Reported measurements

When SrSe (Fm-3m, rock salt (B1), to CsCl-type (B2) structure) is measured, the transition pressure is 14 GPa.
Researchers measured CdAl2S4 (tetragonal, to disordered NaCl-type structure) and found that its transition pressure is 10 GPa.
When Ag3Co(CN)6 (polycrystal, to amorphous, approximate, non-hydrostatic, irreversible, starting from high-pressure phase) is measured, the transition pressure is 13 GPa.
When AlP (F-43m, zincblende, to NiAs structure, equilibrium) is measured, the transition pressure is 9.5 GPa.
Researchers measured KNO3 (II, to III, 293.2 K) and found that its transition pressure is 0.29 GPa.
Researchers measured TmSe0.32Te0.68 (to metallic state, continuous Tm valence change, at bulk modulus minimum) and found that its transition pressure is 1.5 GPa.
When Si (Fd-3m, diamond, to beta-Sn structure, approximate) is measured, the transition pressure is 12 GPa.
When CaCO3 (P21/c, calcite-II, to calcite-III, approximate) is measured, the transition pressure is 2.2 GPa.